{"formula": "CaMgB6O6(OH)10(H2O)6 (at 589 nm, inderborite, middle principal value)", "source": "experimental", "refractive index": 1.5}
{"formula": "Al7(BO3)(SiO4)3O3 (at 589 nm, dumortierite, greatest principal value)", "source": "experimental", "refractive index": 1.7}